As measured, Si (zero applied bias, with Au) is found to have a Schottky barrier for electrons of 0.815 eV.
As measured, Si ((111) face, n-type Si, polycrystalline metal, with MnSi) is found to have a Schottky barrier for electrons of 0.76 eV.
GaAs ((111) face, 1e+16 carriers per cm³, n-type, abrupt interface, ideality factor 1.02, with W, 298 K) was studied experimentally, and its Schottky barrier for electrons equals 0.81 eV.
As measured, CdS (in air, with Ru) is found to have a Schottky barrier for electrons of 1.28 eV.
Si (n-type, highest reported value, with W, 300 K) was studied experimentally, and its Schottky barrier for electrons equals 0.66 eV.
InP ((110) face, n-type, chemically etched surface, with Al, 300 K) was studied experimentally, and its Schottky barrier for electrons equals 0.52 eV.
As measured, InP (n-type; same value quoted for several metals, with Al) is found to have a Schottky barrier for electrons of 0.48 eV.
As measured, Ge (with Ni) is found to have a Schottky barrier for electrons of 0.45 eV.
GaP (chemically prepared surface, with Pt, 298 K) was studied experimentally, and its Schottky barrier for electrons equals 1.52 eV.
GaAs (Pt/W bilayer contact, unreacted, up to 500 C, approximate, with W) was studied experimentally, and its Schottky barrier for electrons equals 0.7 eV.
As measured, CdS (n-type; average where reported values spread, with Pb, 300 K) is found to have a Schottky barrier for electrons of 0.59 eV.
As measured, Si ((100) face, n-type, with PtSi) is found to have a Schottky barrier for electrons of 0.85 eV.
As measured, GaN (n-type, zero-bias mean of Gaussian barrier distribution, with Ni) is found to have a Schottky barrier for electrons of 0.8727 eV.
As measured, Al0.15Ga0.85N (film, 1e+17 carriers per cm³, with Ti) is found to have a Schottky barrier for electrons of 0.84 eV.
As measured, Si (n-type, chemically prepared surface, with Au, 300 K) is found to have a Schottky barrier for electrons of 0.8 eV.
SiC (P63mc, (0001) face, 6H, n-type, Si face, with Au, 300 K) was studied experimentally, and its Schottky barrier for electrons equals 1.48 eV.